Values from experiment

In the laboratory, Y3Fe5O12 (zero field, 1.26 mm2 cross-section, along [210], 4.2 K) shows a thermal conductivity of 0.05 W/(cm K).
According to lab measurements, SiC (4H, 300 K) has a thermal conductivity of 4.9 W/(cm K).
In the laboratory, Si (300 K) shows a thermal conductivity of 1.56 W/(cm K).
According to lab measurements, Cu (99.999% pure, 100 K) has a thermal conductivity of 4.8 W/(cm K).
In the laboratory, Na (371 K) shows a thermal conductivity of 1.32 W/(cm K).
In the laboratory, Au shows a thermal conductivity of 3.16 W/(cm K).
In the laboratory, Ni3S2 (293.2 K) shows a thermal conductivity of 0.0879 W/(cm K).
According to lab measurements, Ag (purity at least 99.9%, 1200 K) has a thermal conductivity of 3.58 W/(cm K).